{"formula": "CsBr (Pm-3m, B2)", "source": "experimental", "unit cell": "a = 4.296 Å"}
{"formula": "BN (F-43m, film, zincblende, polycrystalline part of laser-assisted plasma CVD film)", "source": "experimental", "unit cell": "a = 3.62 Å"}
{"formula": "VS (P63mc, NiAs type)", "source": "experimental", "unit cell": "a = 3.36 Å, c = 5.813 Å"}
{"formula": "Y3Fe5O12 (body-centred cubic, 298 K)", "source": "experimental", "unit cell": "a = 12.376 Å"}
{"formula": "BiVO4 (tetragonal zircon)", "source": "experimental", "unit cell": "a = 7.303 Å"}
{"formula": "CuZn3 (ε, hcp)", "source": "experimental", "unit cell": "a = 2.75 Å, c = 4.29 Å"}
{"formula": "SiC (R3m, 33R)", "source": "experimental", "unit cell": "a = 3.073 Å, c = 82.96 Å"}
{"formula": "TmRh4B4 (P42/nmc, CeCo4B4 type)", "source": "experimental", "unit cell": "a = 5.287 Å, c = 7.359 Å"}